composition, source, linear thermal expansion coefficient [10⁻⁶/K]
MgO, measured, 11